Laboratory data

CaO | measured | density 3.36 g/cm³
Al (fcc) | measured | density 2.7 g/cm³
NaAlSi2O6(H2O) (analcime, natural mineral, given as specific gravity) | measured | density 2.27 g/cm³
Nd4W3O15 (P42/nmc, X-ray density) | measured | density 7.37 g/cm³
S (α orthorhombic) | measured | density 2.06 g/cm³
K2NaPdF6 (I4/mmm, tetragonal, calculated from X-ray cell) | measured | density 3.56 g/cm³
La (one allotrope, not named, 293 K) | measured | density 6.15 g/cm³
Al4Si4O10(OH)8 (powder, kaolinite, natural kaolin filler) | measured | density 2.6 g/cm³
Ir (Fm-3m, fcc, 0 K) | measured | density 22.65 g/cm³
La2S3 (284 K) | measured | density 4.91 g/cm³
Rb2O2 (orthorhombic, 298 K) | measured | density 3.8 g/cm³
MgSe | measured | density 4.21 g/cm³
Ni (after deformation) | measured | density 8.901 g/cm³
LiMn0.5Ni0.5O2 | measured | density 4.7 g/cm³
Al (99.996% pure, wrought, 293 K) | measured | density 2.6989 g/cm³
CeO2 (cubic, listed as specific gravity) | measured | density 7.3 g/cm³
Mg (initial density of shock-test sample) | measured | density 1.74 g/cm³
ZnS (polycrystal, cubic, CVD, hot isostatically pressed, multispectral grade) | measured | density 4.09 g/cm³
LaF3 (given as specific gravity) | measured | density 5.94 g/cm³
Yb (Im-3m, γ, bcc, phase stabilized by impurities, 1036 K) | measured | density 6.57 g/cm³
(Fe0.85Mn0.15)3Al2Si3O12 (Ia-3d, garnet, 298 K) | measured | density 4.24 g/cm³
Tl3VS4 (I-43m, cubic) | measured | density 6.24 g/cm³
Na2CO3(H2O)10 (printed as specific gravity) | measured | density 1.46 g/cm³
Na2SO4(H2O)10 | measured | density 1.48 g/cm³